composition	thermal conductivity (lab-measured) [W/(m K)]
Fe (773 K)	46
Gd3Ga5O12 (Ia-3d, garnet, undoped, 298 K)	8.2
PbZn0.01Se (polycrystal, face-centred cubic, lattice part, 300 K)	0.96
Zn (pure, 673 K)	94